As measured, GaSb (along [111], heavy holes) is found to have a hole mass of 0.36 m_e.
GaSb (F-43m, zincblende, B parallel to [111], heavy holes, 30 K) was studied experimentally, and its hole mass equals 0.4 m_e.
Sb2Te3 (R-3m, upper valence band, pocket principal axis m2) was studied experimentally, and its hole mass equals 1.24 m_e.
Si (Fd-3m, diamond) was studied experimentally, and its hole mass equals 0.33 m_e.
TlBr (Pm-3m, CsCl structure, polaron mass, X point, along perpendicular) was studied experimentally, and its hole mass equals 0.75 m_e.
As measured, Cd3As2 (I41cd, α, tetragonal) is found to have a hole mass of 0.12 m_e.
CdSe (P63mc, wurtzite, B valence band, along c) was studied experimentally, and its hole mass equals 0.37 m_e.
As measured, Bi (semimetal, T-point hole pocket, along c, 4.2 K) is found to have a hole mass of 0.69 m_e.